Laboratory data

compound & method & elastic constant C44 [GPa] \\
\hline
LiNbO3 (R3c) & experiment & 59.5 \\